[experimental] FeCl3 (Curie-Weiss fit, about 20 K to room temperature, for Fe): effective paramagnetic moment = 5.73 μB
[experimental] NbBr3 (for Nb): effective paramagnetic moment = 1 μB
[experimental] (NH4)2NiF4 (for Ni): effective paramagnetic moment = 3.3 μB
[experimental] K4Mn(CN)6(H2O)3 (for Mn, 300 K): effective paramagnetic moment = 2.18 μB